Researchers measured Ge0.995W0.005Te (polycrystal, lattice part, electronic part subtracted by Wiedemann-Franz; trace Ge precipitates, 673 K) and found that its thermal conductivity is 0.44 W/(m K).
Researchers measured Al2O3 (R-3c, sapphire, 573 K) and found that its thermal conductivity is 16.3 W/(m K).
Researchers measured B (rhombohedral, 293 K) and found that its thermal conductivity is 29 W/(m K).
Researchers measured Sm2O3 and found that its thermal conductivity is 2.07 W/(m K).
When Gd3Sc2Ga3O12 (Nd-doped) is measured, the thermal conductivity is 4.86 W/(m K).
When TiC (ceramic, sintered, 98% TiC, 3-10% porosity, 373 K) is measured, the thermal conductivity is 33 W/(m K).
Researchers measured SiC (4H, semi-insulating, in the basal plane, 300 K) and found that its thermal conductivity is 471 W/(m K).
When LiYF4 (undoped) is measured, the thermal conductivity is 5 W/(m K).
Researchers measured Au and found that its thermal conductivity is 345 W/(m K).
When Fe (solid at the melting point, 1811 K) is measured, the thermal conductivity is 34 W/(m K).
Researchers measured Si3N4 (ceramic, commercial substrate, likely contains sintering aids, 298 K) and found that its thermal conductivity is 90 W/(m K).
When Li2O (773 K) is measured, the thermal conductivity is 4.7 W/(m K).
Researchers measured AlN (ceramic, Sm2O3 sintering additive, 298 K) and found that its thermal conductivity is 184 W/(m K).
Researchers measured SiC (ceramic, hot-pressed, dense, <1% foreign phase, 295 K) and found that its thermal conductivity is 80 W/(m K).
Researchers measured BaY2O4 (orthorhombic, 298 K) and found that its thermal conductivity is 3.1 W/(m K).
Researchers measured Cu (oxygen-free copper, commercial sheet, 293 K) and found that its thermal conductivity is 391 W/(m K).
When Ti (polycrystal, commercially pure, ASTM grade 3, 293 K) is measured, the thermal conductivity is 19.9 W/(m K).
Researchers measured Mg2SiO4 (forsterite, 1273 K) and found that its thermal conductivity is 2.4 W/(m K).
When Y3Al5O12 (Ia-3d, garnet, Nd-doped, about 1 at.%, 293 K) is measured, the thermal conductivity is 10.7 W/(m K).
Researchers measured HfC (Fm-3m, NaCl type) and found that its thermal conductivity is 22.2 W/(m K).
Researchers measured Pu0.973Ga0.027 (δ, 673 K) and found that its thermal conductivity is 17.4 W/(m K).
Researchers measured Si3N4 (ceramic, sintered reaction-bonded ceramic) and found that its thermal conductivity is 177 W/(m K).
Researchers measured ZnO (ceramic, corrected to zero porosity, 673 K) and found that its thermal conductivity is 11.22 W/(m K).
When Fe (0.1% impurities, 873 K) is measured, the thermal conductivity is 38.1 W/(m K).
Researchers measured SiC and found that its thermal conductivity is 90 W/(m K).
Researchers measured LiF (air grown, 309 K) and found that its thermal conductivity is 10.4 W/(m K).
Researchers measured Zn (high purity, 293 K) and found that its thermal conductivity is 112 W/(m K).
Researchers measured Cr (average over an unstated temperature range, not a room-temperature value) and found that its thermal conductivity is 120.9 W/(m K).
When CaO (ceramic, 8.75% porosity, 1200 K) is measured, the thermal conductivity is 7 W/(m K).
When Ta (Im-3m, bcc, 293 K) is measured, the thermal conductivity is 54.2 W/(m K).
Researchers measured Ag8GeS6 (argyrodite, 298 K) and found that its thermal conductivity is 0.3 W/(m K).
Researchers measured C (Fd-3m, diamond, best type IIa natural diamond, 450 K) and found that its thermal conductivity is 1300 W/(m K).